Measured properties

composition & method & unit cell \\
\hline
AgBi2I7 (Fd-3m, film, cubic) & experiment & a = 12.223 Å \\
HfO2 (powder, monoclinic) & experiment & a = 5.12 Å, b = 5.18 Å, c = 5.25 Å \\
Cs3Sb (Fd-3m, B32) & experiment & a = 9.148 Å \\
Co5Ge2.2Nd6 (P-6m2) & experiment & a = 9.272 Å, c = 4.188 Å \\
Mo2N (film, fcc, 298 K) & experiment & a = 4.17 Å \\
(UO2)(SO4)(H2O)3.5 (orthorhombic Pca21) & experiment & a = 11.227 Å, b = 6.79 Å, c = 21.186 Å \\
NdBO3 (hexagonal pseudo-vaterite) & experiment & a = 3.896 Å, c = 9.028 Å \\
AuGa2 (Fm-3m, C1 (fluorite or antifluorite type)) & experiment & a = 6.06 Å \\
Np (β, tP4, above 280 °C) & experiment & a = 4.896 Å, c = 3.387 Å \\
BiOBr (tP6) & experiment & a = 3.93 Å \\
ThC2 (Cg, monoclinic) & experiment & a = 6.684 Å, b = 4.22 Å, c = 6.735 Å \\
Ag6SnS4Br2 (orthorhombic) & experiment & a = 6.67 Å, b = 7.821 Å, c = 23.14 Å \\
Sr3Ru2O7 (I4/mmm) & experiment & a = 3.88 Å, c = 20.68 Å \\
HoBa2Cu4O8 (orthorhombic) & experiment & a = 3.855 Å, b = 3.874 Å, c = 27.295 Å \\
CaC2 (CaC2 IV, cubic, 750 K) & experiment & a = 5.88 Å \\
Cu2CoGeTe4 (orthorhombic) & experiment & a = 5.966 Å, b = 5.922 Å, c = 5.934 Å \\
V3Au (Pm-3n, A15) & experiment & a = 4.876 Å \\
Co0.5Mn0.5V2O4 (Fd-3m, spinel) & experiment & a = 8.461 Å \\
Rb0.27MnO2 (2x5 tunnel structure, A2/m setting) & experiment & a = 15.04 Å, b = 2.886 Å, c = 14.64 Å \\
Ba2SrPuO6 (cubic) & experiment & a = 8.78 Å \\
MnSb2O4 (P42/mbc, Pb3O4 type) & experiment & c = 5.992 Å \\
K2Pd(CN)6 (powder, hexagonal) & experiment & a = 7.42 Å, c = 6.65 Å \\
Ag2In2SiS6 (monoclinic) & experiment & b = 7.168 Å \\
Cu3N (Pm-3m, ReO3 type) & experiment & a = 3.807 Å \\